YbPd2Sn | experimental | Néel temperature 0.26 K
ErFeO3 (powder, orthorhombic distorted perovskite, ordering of Er moments; Fe orders far higher) | experimental | Néel temperature 4.3 K
YBa2Cu3O6 (oxygen content 6.0 to 6.15, non-superconducting, Cu(2) spins) | experimental | Néel temperature 390 K
YBaCo4O7 (polycrystal, stoichiometric, distorted sample; upper magnetic transition) | experimental | Néel temperature 104 K
Mn3CoN0.74 (polycrystal) | experimental | Néel temperature 252 K
DyAl3 | experimental | Néel temperature 23 K
CoBr2 (P-3m1, CdI2 type) | experimental | Néel temperature 19 K
CuCl2(H2O)2 | experimental | Néel temperature 4.3 K